formula	refractive index (measured)
ZnO (at 450 nm, uniaxial crystal, in the basal plane)	2.106
MnSe (at 589 nm)	3.12
MgAl2O4 (Fd-3m, at 4000 nm, spinel)	1.635
SiO2 (amorphous, at 587.6 nm, fused rock crystal)	1.4586
NH4ClO4 (solid, least principal value)	1.481
CaMgSi2O6 (at 589 nm, diopside, single value for birefringent crystal)	1.68
Ba(ClO3)2(H2O)1 (at 589 nm, middle principal value)	1.577
GaP (F-43m, at 4000 nm, zincblende)	3.0137
AlN (P63mc, at 1550 nm, wurtzite, in the basal plane)	2.12
HgCl2 (Pnma, at 589 nm, least principal value)	1.725
CaCO3 (R-3c, at 1497 nm, calcite, along c, 293 K)	1.4774
Al2Si2O6(OH)2 (at 589 nm, pianlinite, single value)	1.539
ZnS (at 8000 nm)	2.24
Cs2Co(SO4)2(H2O)6 (at 671 nm, greatest principal value)	1.5102
Al2O3 (at 435.8 nm, ruby, ruby, 0.05 wt% Cr, in the basal plane, 295 K)	1.7812
NaAlSi3O8 (at 589 nm, albite, high-temperature modification, least principal value)	1.5273